[measured] Al6Si2O13 (Pbam, at 589 nm, mullite, free of Fe2O3 and TiO2, least principal value): refractive index = 1.642
[measured] Mg5(CO3)4(OH)2(H2O)4 (at 589 nm, hydromagnesite, least principal value, 298 K): refractive index = 1.527
[measured] Mg3(AsO4)2(H2O)8 (at 589 nm, hörnesite, monoclinic, least principal value): refractive index = 1.563
[measured] Sb2S3 (film, evaporated film): refractive index = 2.7